Experimental results

composition & method & Curie temperature [°C] \\
\hline
CuFe2O4 (approximate value) & experiment & 450 \\
MnAs (P63/mmc, NiAs type, first-order transition to paramagnetic state) & experiment & 40 \\
BaFe18O27 (hexagonal ferrite) & experiment & 445 \\
Fe29Ni49P14B6Si2 (amorphous) & experiment & 135 \\
Fe (purified) & experiment & 770 \\
NiMn0.02Fe1.25Al0.75O4 (polycrystal) & experiment & 275 \\
Fe2O3 (γ, maghaemite, defect inverse spinel, obtained by extrapolation, metastable phase) & experiment & 675 \\
Co0.75Fe2.25O4 (spinel) & experiment & 530 \\
Fe0.88Ge0.12 (bcc, approximate value) & experiment & 727 \\
Fe78B13Si9 (amorphous) & experiment & 415 \\
Ni0.795Fe0.180Mo0.025 (4-79 Permalloy, 4 wt% Mo, 79 wt% Ni, typical value) & experiment & 460 \\
Fe62.5Ga37.5 (Im-3m, A2, approximate) & experiment & 270 \\
Mg0.45Mn0.78Fe1.77O4 (spinel) & experiment & 300 \\
Sm2Fe17N2.5 & experiment & 476 \\
Fe80P14B6 (amorphous) & experiment & 344 \\
BaFe12O19 (hexagonal ferrite) & experiment & 450 \\
Li0.5Fe2.5O4 (spinel) & experiment & 680 \\
FeS1.14 (pyrrhotite) & experiment & 320 \\
Co0.971Ta0.029 (8.5 wt% Ta, solid solubility limit) & experiment & 1035 \\
Co0.04Fe2.96O4 & experiment & 570 \\
NiFe2O4 (Fd-3m, polycrystal, spinel) & experiment & 570 \\
Fe4N (perovskite) & experiment & 488 \\
Ni (annealed) & experiment & 365 \\
Ni (polycrystal, fcc, 99.97% min purity commercial nickel) & experiment & 358 \\
SrFe12O19 (ceramic, sintered commercial magnet grade) & experiment & 450 \\
Ni0.488Fe0.512 (50% Ni by weight) & experiment & 500 \\
NiFe1.5Ga0.5O4 (slowly cooled from 1400 C) & experiment & 385 \\
CoFe & experiment & 986 \\
Mg1.45Fe1.1Sn0.45O4 (Fd-3m, spinel, slowly cooled) & experiment & -125 \\
Co (α) & experiment & 1142 \\
Fe0.88Ge0.12 (α solid solution, heat treated at 1000 C) & experiment & 712 \\
Fe3O4 (magnetite) & experiment & 572 \\